{"formula": "Se (to metallic state)", "source": "measured", "transition pressure [GPa]": 12.5}
{"formula": "Bi (resistance-jump transition used as pressure calibration point)", "source": "measured", "transition pressure [GPa]": 2.5}
{"formula": "KHSO4 (between modifications III and IV, 324.6 K)", "source": "measured", "transition pressure [GPa]": 0.5884}
{"formula": "Fe", "source": "measured", "transition pressure [GPa]": 11}
{"formula": "NH4NO3 (I, to II, 416.2 K)", "source": "measured", "transition pressure [GPa]": 0.195}
{"formula": "Ba (tI10.8 incommensurate host-guest, to high-pressure hP2, Mg type (hcp), 298 K)", "source": "measured", "transition pressure [GPa]": 45}
{"formula": "YH3 (hexagonal (hcp metal sublattice), to fcc metal sublattice, onset of wide intermediate region)", "source": "measured", "transition pressure [GPa]": 11}
{"formula": "Ti (polycrystal, ω, to orthorhombic gamma phase; nano-grained (~100 nm), no pressure medium, 298 K)", "source": "measured", "transition pressure [GPa]": 127}
{"formula": "GaAs (F-43m, zincblende, to orthorhombic GaAs-II, onset on loading, complete at 22.9 GPa)", "source": "measured", "transition pressure [GPa]": 16.6}
{"formula": "BaO (Fm-3m, halite, to NiAs structure, 298 K)", "source": "measured", "transition pressure [GPa]": 10}
{"formula": "Ge (oI4, to hP1 (BiIn type), 298 K)", "source": "measured", "transition pressure [GPa]": 85}
{"formula": "Sn (I, to Sn II, 298 K)", "source": "measured", "transition pressure [GPa]": 9.4}
{"formula": "Hg (α, rhombohedral, to beta-Hg, body-centred tetragonal)", "source": "measured", "transition pressure [GPa]": 3.7}
{"formula": "TiO2 (P42/mnm, rutile, to ZrO2 type structure, bulk material)", "source": "measured", "transition pressure [GPa]": 13}
{"formula": "I (to fcc, 300 K)", "source": "measured", "transition pressure [GPa]": 55}
{"formula": "Zn41Sb59 (amorphous, amorphous semiconductor, to amorphous semimetal)", "source": "measured", "transition pressure [GPa]": 6}
{"formula": "Rb (Im-3m, bcc (Rb-I), to cF4-Cu type (Rb-II), 298 K)", "source": "measured", "transition pressure [GPa]": 7}
{"formula": "K8Si46 (Pm-3n, type-I clathrate, to volume-collapsed clathrate, approximate)", "source": "measured", "transition pressure [GPa]": 20}
{"formula": "Ge (oI4-Sn type, to hP1-BiIn type; lower stability limit of new phase, 298 K)", "source": "measured", "transition pressure [GPa]": 85}
{"formula": "NaBrO3 (373 K)", "source": "measured", "transition pressure [GPa]": 1.9809}
{"formula": "AgI", "source": "measured", "transition pressure [GPa]": 0.2962}
{"formula": "Sn (to bct, 300 K)", "source": "measured", "transition pressure [GPa]": 10.8}
{"formula": "Sn (body-centred tetragonal, to bcc)", "source": "measured", "transition pressure [GPa]": 35}
{"formula": "SiO2 (quartz, to amorphous, under shock loading)", "source": "measured", "transition pressure [GPa]": 36}